Task: give the experimental result for K0.8Na0.2Ba2Nb5O15 (at 633 nm, tetragonal tungsten bronze, in the basal plane, 298 K).
Answer: refractive index 2.315

Q: What refractive index has been measured for Ag (at 316 nm)?
A: 1.127.